Experimental results

Researchers measured La6PdGe2S14 (monoclinic, 173 K) and found that its monoclinic angle β is 119.5 °.

Researchers measured Pb14Ag5Sb21S48 (fizélyite) and found that its monoclinic angle β is 90.4 °.

When VSO4(H2O)6 is measured, the monoclinic angle β is 98.8 °.

When CaC2 (CaC2-III, monoclinic) is measured, the monoclinic angle β is 96.3 °.